Values from experiment

By experiment, one obtains for ZrV2 (McMillan) an electron–phonon coupling constant of 0.88.
By experiment, one obtains for Au (recommended thermodynamic lambda) an electron–phonon coupling constant of 0.17.
By experiment, one obtains for Mo (deduced from experiment) an electron–phonon coupling constant of 0.44.
Measurements on Mo0.8Re0.2 (Im-3m, bcc, McMillan) yield an electron–phonon coupling constant of 0.68.
Measurements on Ir (from Tc and Debye temperature with mu* = 0.13, McMillan) yield an electron–phonon coupling constant of 0.34.
Measurements on Ag (recommended thermodynamic lambda) yield an electron–phonon coupling constant of 0.13.
Measurements on Mo0.274Re0.253Ru0.335Pd0.051Pt0.087 (P63/mmc, hcp) yield an electron–phonon coupling constant of 0.59.
Measurements on In (face-centered tetragonal, tunnelling) yield an electron–phonon coupling constant of 0.805.
Measurements on Zr70Pd30 (amorphous, Coulomb pseudopotential taken as 0.13, McMillan) yield an electron–phonon coupling constant of 0.61.
Measurements on Zn (P63/mmc, hcp) yield an electron–phonon coupling constant of 0.38.
By experiment, one obtains for V3Ga (film, from electron relaxation time, Debye phonon spectrum assumed, 298 K) an electron–phonon coupling constant of 0.83.
Measurements on Pd17Se15 (polycrystal, from measured Tc and Debye temperature, McMillan) yield an electron–phonon coupling constant of 0.54.